Experimental results

As measured, Gd (calorimetric) is found to have a Debye temperature of 152 K.
As measured, RbBr (near 0 K, from T^3 law, calorimetric) is found to have a Debye temperature of 131 K.